Researchers measured La0.6Sr1.4CoO4 (powder, K2NiF4 type, Curie-Weiss fit above 600 K) and found that its Curie-Weiss temperature is -0 K.
When Rb2MnF5 is measured, the Curie-Weiss temperature is -400 K.
Researchers measured LiNi0.4Mn0.4Co0.2O2 (R-3m, powder, alpha-NaFeO2 type, Curie-Weiss fit above 150 K) and found that its Curie-Weiss temperature is -86 K.
When Ni(NO3)2(H2O)2 (monoclinic) is measured, the Curie-Weiss temperature is -2.5 K.
When CuNi0.5Mn1.5O4 (spinel) is measured, the Curie-Weiss temperature is -20 K.
Researchers measured ScMn6Sn6 and found that its Curie-Weiss temperature is 439 K.
When NdTiO3 is measured, the Curie-Weiss temperature is -35 K.
When Y2Co7B3 is measured, the Curie-Weiss temperature is 290 K.
When Tb0.6Y0.4Ni2B2C (in the basal plane) is measured, the Curie-Weiss temperature is 8.79 K.
When HoMn2O5 (Curie-Weiss fit above 20 K, along b) is measured, the Curie-Weiss temperature is 1.7 K.
Researchers measured NdRu4As12 (filled skutterudite, Curie-Weiss fit above 60 K) and found that its Curie-Weiss temperature is -37.5 K.
Researchers measured NdCo2Ge2 (I4/mmm) and found that its Curie-Weiss temperature is -32.5 K.
When Pr1.2Ba1.8Cu3O7 (Pr moments, oxygenated, nominal oxygen content) is measured, the Curie-Weiss temperature is -11.7 K.
When HoMnO3 (hexagonal, solid-state reacted sample, Honda-Owen corrected) is measured, the Curie-Weiss temperature is -23 K.
When ErBi (Fm-3m, NaCl type) is measured, the Curie-Weiss temperature is -6 K.
Researchers measured CePdSb and found that its Curie-Weiss temperature is 10 K.
Researchers measured Rh0.6Ni1.4MnSn (Fm-3m, L2_1 Heusler) and found that its Curie-Weiss temperature is 336 K.
When GdCu4Al (P6/mmm, CaCu5 type) is measured, the Curie-Weiss temperature is -1.3 K.
Researchers measured U0.95Gd0.05Al2 and found that its Curie-Weiss temperature is 0 K.
When NiF2 (P42/mnm, rutile) is measured, the Curie-Weiss temperature is -115.6 K.
Researchers measured ErBa2Cu3O6.3 (non-superconducting, oxygen content approximate, fit above 100 K) and found that its Curie-Weiss temperature is -15.5 K.
Researchers measured MnTe (P63/mmc, NiAs type) and found that its Curie-Weiss temperature is -690 K.
When Nd2RhSi3 (AlB2-derived hexagonal) is measured, the Curie-Weiss temperature is 7 K.
When Fe0.47Zn0.53F2 is measured, the Curie-Weiss temperature is -31.7 K.